compound & method & elastic constant C12 [GPa] \\
\hline
Be (P63/mmc, hcp, 298 K) & experiment & 26 \\